formula, source, density [g/cm³]
"SnS (Pnma, herzenbergite, calculated from X-ray cell)", lab-measured, 5.2
CeBe13, lab-measured, 3
"BaCo0.5U0.5O3 (perovskite, from unit-cell volume)", lab-measured, 7.5
"Ag0.93Cu1.07S (III, stromeyerite, orthorhombic, 298 K)", lab-measured, 6.2
"LiH (isotopically enriched, 99.9% 7Li, 298 K)", lab-measured, 0.78
"As2O3 (Fd-3m, arsenolite, 298 K)", lab-measured, 3.9
U2Ti, lab-measured, 15
Ba(ReO4)2, lab-measured, 5.9
"Ni0.78Fe0.22 (Fm-3m, polycrystal, fcc)", lab-measured, 8.6
Cu (cubic), lab-measured, 9
"FeS2 (Pa-3, pyrite, specific gravity)", lab-measured, 5.1
"(Na2O)0.20(B2O3)0.80 (amorphous, annealed glass, batch composition)", lab-measured, 2.2
"H2O (R-3, ice II, high-pressure phase recovered to zero pressure, 123 K)", lab-measured, 1.2
"NaSm3SiS7 (hexagonal, calculated from X-ray cell)", lab-measured, 4.9
"Bi2O3 (P21/c, α (bismite), X-ray density, 298 K)", lab-measured, 9.4
"MnO(OH) (P21/c, manganite)", lab-measured, 4.3